Reported measurements

composition, source, cohesive energy [kcal/mol]
"Sr (Fm-3m, fcc, latent heat of sublimation)", experimental, 39.2
"Mn (heat of atomization at 25 C, 298 K)", experimental, 66.73
"Au (enthalpy of formation of gaseous atoms at 298 K, 298 K)", experimental, 88
Nb (heat of vaporization to atoms), experimental, 184.5